Values from experiment

## FeOOH (goethite, 298.15 K)
Experimental results
formation enthalpy: -562.6 kJ/mol

## ZnS (298 K)
Experimental results
formation enthalpy: -205.6 kJ/mol

## Mo6Se6 (298 K)
Experimental results
formation enthalpy: -478.4 kJ/mol

## K2S2O8 (P1, K4_1 type, 298 K)
Experimental results
formation enthalpy: -1918 kJ/mol

## MnTiO3 (298 K)
Experimental results
formation enthalpy: -1354 kJ/mol

## C (Fd-3m, diamond, 298 K)
Experimental results
formation enthalpy: 1.9 kJ/mol

## NaBr(H2O)2 (298 K)
Experimental results
formation enthalpy: -952 kJ/mol

## Ca10(PO4)6F2 (apatite, 298.15 K)
Experimental results
formation enthalpy: -13548 kJ/mol